Values from experiment

composition, source, bond length [Å]
"Pr2Si2O7 (RE Di G, mean over 8-coordinated Pr site, first site, for Pr-O)", lab-measured, 2.57
"NaAlSi3O8 (high albite, mean over T2O tetrahedron, disordered Si/Al, Amelia, for (Si,Al)-O)", lab-measured, 1.639
"MoAs2O7 (As5+ site, shortest of four, for As-O)", lab-measured, 1.6708
"Ni80P20 (amorphous, for Ni-Ni)", lab-measured, 2.56
"VF5 (to bridging F, for V-F)", lab-measured, 1.97
"KAlF4 (P4/mbm, tetragonal, axial F, 8 bonds, for K-F)", lab-measured, 2.848
"Cs2Cu(SO4)2(H2O)6 (Tutton salt, Cu-O(8), long axial bond, for Cu-O, 298 K)", lab-measured, 2.315
"Li (Fm-3m, fcc, for Li-Li)", lab-measured, 3.11
"XeAsF7 (terminal Xe-F in XeF+ AsF6- salt, for Xe-F)", lab-measured, 1.87
PdSb2 (for Pd-Sb), lab-measured, 2.67
"Bi3Mn4O12(NO3) (P3, powder, Bi(2)-O(2), short bonds, for Bi-O)", lab-measured, 2.18
"Pa (body-centred tetragonal, for Pa-Pa, 298 K)", lab-measured, 3.21